- YB12: density (experimental) 3.4 g/cm³
- Pb9Ca5MnSi9O33 (P3, ganomalite): density (experimental) 5.7 g/cm³
- Sr2Be3O5 (orthorhombic): density (experimental) 3.9 g/cm³
- Ho (P63/mmc, hcp, 298 K): density (experimental) 8.8 g/cm³
- Cd (solid at the melting point): density (experimental) 8.4 g/cm³
- Ca2Al(OH)6(CO3)0.25(OH)0.5(H2O)2 (R-3c, hemicarboaluminate): density (experimental) 1.9 g/cm³
- Ca2Al(SiAlO7) (P-421m, gehlenite): density (experimental) 3 g/cm³
- P5N5Cl10 (cyclic pentamer): density (experimental) 2 g/cm³
- Bi0.9Er0.1FeO3 (ceramic, rhombohedral perovskite, X-ray density, nominal composition): density (experimental) 8.3 g/cm³
- Sn6Bi2Se9 (orthorhombic, calculated from X-ray cell): density (experimental) 6.5 g/cm³
- Na2Th(SO4)3(H2O)6: density (experimental) 3.1 g/cm³
- ZrSiO4 (I41/amd, zircon, specific gravity of mineral): density (experimental) 4.7 g/cm³
- HBr(H2O)2 (solid, 258 K): density (experimental) 2.1 g/cm³
- Cu3SbSe4 (298 K): density (experimental) 6 g/cm³
- NH4Cl (cubic, 290 K): density (experimental) 1.5 g/cm³
- Ca3SiO5: density (experimental) 3.1 g/cm³
- ReF4: density (experimental) 7.5 g/cm³
- CaAl2Si4O12(H2O)4 (laumontite, approximate, natural mineral): density (experimental) 2.3 g/cm³
- Fe2O3 (hematite, 298 K): density (experimental) 5.2 g/cm³
- NiSi: density (experimental) 6 g/cm³
- As2O3 (cubic): density (experimental) 3.9 g/cm³
- Ag (fcc, 293 K): density (experimental) 10 g/cm³
- Ba2Na(NbO3)5: density (experimental) 5.4 g/cm³
- ZrC (Fm-3m, B1, directly measured density): density (experimental) 6.5 g/cm³